composition & method & zone-centre TO phonon [cm⁻¹] \\
\hline
SiC (F-43m, 3C, zero-pressure intercept of fit to pressure data) & experiment & 796.2 \\
GaN (E1) & experiment & 558.8 \\
HgS (F-43m, β, cubic) & experiment & 177 \\
GaN (P63mc, wurtzite, E1) & experiment & 558.5 \\